Values from experiment

Experiments find that TiAl3 (from fcc Al and alpha-Ti) has a formation enthalpy of -145.2 kJ/mol.
Experiment gives CuCl (298 K) a formation enthalpy of -137.3 kJ/mol.
Experiments find that Al2SiO5 (kyanite, 298 K) has a formation enthalpy of -2593.1 kJ/mol.
Experiment gives SnCl2 (orthorhombic) a formation enthalpy of -331 kJ/mol.
Experiment gives BaBr2(H2O) (298.15 K) a formation enthalpy of -1067 kJ/mol.
Experiments find that GaP has a formation enthalpy of -101 kJ/mol.
Experiments find that CuS (hexagonal, 298 K) has a formation enthalpy of -48.5 kJ/mol.
Experiment gives Al2SiO5 (sillimanite, 298 K) a formation enthalpy of -2586.7 kJ/mol.
Experiments find that Ca4Al2(CO3)0.5(OH)13(H2O)4 (AFm, 298 K) has a formation enthalpy of -7813.3 kJ/mol.
Experiments find that BaCrO4 (Pnma, 298 K) has a formation enthalpy of -1446 kJ/mol.
Experiment gives RbCl (cubic, 298 K) a formation enthalpy of -435.1 kJ/mol.
Experiments find that ZrO2 (nonstoichiometric compound, 298 K) has a formation enthalpy of -1086 kJ/mol.
Experiment gives NaNH2 (298 K) a formation enthalpy of -113.8 kJ/mol.
Experiments find that I2O5 (298 K) has a formation enthalpy of -158.07 kJ/mol.
Experiments find that PbClF (tetragonal) has a formation enthalpy of -534 kJ/mol.
Experiments find that PBr5 (298.15 K) has a formation enthalpy of -238 kJ/mol.
Experiment gives CuBr (298 K) a formation enthalpy of -106.5 kJ/mol.
Experiments find that CaSO4 (Hess cycle from reaction enthalpies) has a formation enthalpy of -1433.6 kJ/mol.
Experiment gives Mo2B (tetragonal, 298 K) a formation enthalpy of -132.2 kJ/mol.
Experiments find that Pr6O11 (α, cubic) has a formation enthalpy of -5713 kJ/mol.
Experiments find that Er(OH)3 (298 K) has a formation enthalpy of -1425 kJ/mol.
Experiment gives Pd(NO3)2 (anhydrous, 298 K) a formation enthalpy of -272 kJ/mol.
Experiment gives Ag5Zn8 (γ-brass, 298 K) a formation enthalpy of -59.8 kJ/mol.
Experiments find that MnFe2O4 (298 K) has a formation enthalpy of -1226.3 kJ/mol.